Measured properties

compound	elastic constant C12 (experimental) [GPa]
AgGaS2 (I-42d, chalcopyrite)	58.4
U (alpha, 293 K)	46.22
Mg	25.9
C60 (fullerite, approximate, rounded value)	9
TlBr (cubic, 298 K)	14.58
TiN (film, single-crystal film on MgO(001), from inversion of SAW dispersion)	165
K2.89Li1.55Nb5.11O15 (tetragonal)	74
Ta (cubic, 298 K)	156
GaSb (F-43m, ZnS type, adiabatic)	40.4
Mo (Im-3m, bcc)	172.92
Li2SO4(H2O) (293 K)	17.15
Ni (magnetically saturated)	160
Be (hexagonal, 298 K)	24
CsH2AsO4 (tetragonal)	0.56
Cu0.98Ge0.02	118.2
KCl (Fm-3m, NaCl type, 298 K)	7.1
Ta (bcc)	158
KCl (Fm-3m, NaCl structure)	6.55
RbBr (Fm-3m, NaCl type, 298 K)	4.672
Y (hexagonal, 298 K)	29.2
Fe (100 K)	137
InAs0.91Sb0.09 (F-43m, zincblende, undoped 2.7 um epitaxial layer, 298 K)	40.4
Si (293 K)	63.9
PbS (Fm-3m, galena, 298 K)	28.9